Experimental results

Researchers measured Cd (P63/mmc, hcp, 293 K) and found that its elastic constant C11 is 114.4 GPa.
When (Fe0.52Ca0.01Mn0.46)3Al2Si3O12 (Ia-3d, garnet) is measured, the elastic constant C11 is 306.5 GPa.
Researchers measured Ba3B6O12 (β, 298 K) and found that its elastic constant C11 is 123.8 GPa.
Researchers measured W (Im-3m, bcc, 298 K) and found that its elastic constant C11 is 522.4 GPa.
Researchers measured Ru (P63/mmc, hcp, 923 K) and found that its elastic constant C11 is 520.4 GPa.
Researchers measured Ge (cubic, 298 K) and found that its elastic constant C11 is 129 GPa.
Researchers measured NaBrO3 (cubic, 298 K) and found that its elastic constant C11 is 54.5 GPa.
When Ta (300 K) is measured, the elastic constant C11 is 266.7 GPa.
Researchers measured Pd (adiabatic, 293 K) and found that its elastic constant C11 is 234.1 GPa.
Researchers measured Sr4KLiNb10O30 (293 K) and found that its elastic constant C11 is 244 GPa.
When KBr (Fm-3m, rock-salt, 293 K) is measured, the elastic constant C11 is 34.6 GPa.
Researchers measured YNi2B2C (300 K) and found that its elastic constant C11 is 294 GPa.
Researchers measured Cd (adiabatic, 298 K) and found that its elastic constant C11 is 115.2 GPa.
When Si (293 K) is measured, the elastic constant C11 is 165.7 GPa.
Researchers measured Si0.49Ge0.51 (300 K) and found that its elastic constant C11 is 137.7 GPa.
Researchers measured Al67Cu20Fe7Ru6 (icosahedral quasicrystal, 298 K) and found that its elastic constant C11 is 164 GPa.